Laboratory data

Q: What unit cell has been measured for Zr5Ge3 (P63/mcm, D8_8 type)?
A: a = 7.99 Å.

Task: give the experimental result for In16Sn4S32 (cubic, low-temperature form, orange-red form).
Answer: unit cell a = 10.69 Å

Q: What unit cell has been measured for Ti3Cu (L1a)?
A: a = 4.16 Å, c = 3.59 Å.

Q: What unit cell has been measured for NbSe2 (3R)?
A: c = 18.77 Å.

Task: give the experimental result for I (Cl type, oC8, 298 K).
Answer: unit cell a = 7.27 Å, b = 4.79 Å, c = 9.79 Å

Task: give the experimental result for SiO2 (P41212, low cristobalite, from used silica brick).
Answer: unit cell a = 4.97 Å, c = 6.93 Å

Task: give the experimental result for Rh0.749Ru0.251 (α, annealed at 1700 °C).
Answer: unit cell a = 3.81 Å

Task: give the experimental result for Cs2LiHoBr6 (Fm-3m, elpasolite (cubic K2NaAlF6 type)).
Answer: unit cell a = 11.03 Å

Task: give the experimental result for Au64Ge22Yb14 (Im-3, 1/1 approximant, Tsai-type).
Answer: unit cell a = 14.72 Å

Task: give the experimental result for MnWO4 (powder, NiWO4 type).
Answer: unit cell c = 5 Å

Q: What unit cell has been measured for Cu2ZnSiS4 (α, orthorhombic)?
A: c = 6.14 Å.

Task: give the experimental result for Sc1.85Gd0.15Mo3O12 (powder, orthorhombic Sc2Mo3O12 type).
Answer: unit cell a = 13.29 Å, b = 9.56 Å, c = 9.66 Å

Task: give the experimental result for NaNbO3 (phase III, orthorhombic, 803 K).
Answer: unit cell b = 7.86 Å, c = 7.87 Å

Q: What unit cell has been measured for Sc (hexagonal)?
A: a = 3.31 Å, c = 5.28 Å.

Q: What unit cell has been measured for GdScO3 (film, epitaxial film, a and b not distinguished)?
A: a = 5.7 Å, b = 5.7 Å.

Task: give the experimental result for MgNi2 (hexagonal).
Answer: unit cell a = 4.82 Å, c = 15.8 Å